Reported measurements

Measurements on Hg (solid, along c, 197 K) yield a thermal conductivity of 34.1 W/(m K).
By experiment, one obtains for CaTiSiO5 (titanite, average of literature measurements, mostly 20-35 C, 298 K) a thermal conductivity of 2.3 W/(m K).